Values from experiment

Sr (Fm-3m, fcc, for Sr-Sr, 293 K) | lab-measured | bond length 4.31 Å
WAl4 (mC30, for Al-Al) | lab-measured | bond length 2.575 Å
Be (α, for Be-Be, 293 K) | lab-measured | bond length 2.226 Å
Cu10.4Hg1.6Sb4S12 (I-43m, schwatzite (mercurian tetrahedrite), Cu-only 12(e) site, for Cu-S) | lab-measured | bond length 2.29 Å
Cl2 (solid, for Cl-Cl) | lab-measured | bond length 1.98 Å
ThC (Fm-3m, NaCl type (B1), for Th-C) | lab-measured | bond length 2.66 Å
Ge0.5Si0.5 (film, alloy film on Si(001), for Ge-Ge) | lab-measured | bond length 2.41 Å
CrF2 (distorted rutile, four shorter bonds of 4+2 coordination, for Cr-F) | lab-measured | bond length 2 Å